Values from experiment

- CaZrSi3O9(H2O)2 (P63/mmc, calcium catapleiite): unit cell (experimental) a = 7.32 Å, c = 10.15 Å
- Mn2VO4 (Fd-3m, partly inverse spinel, inversion parameter 0.40): unit cell (experimental) a = 8.575 Å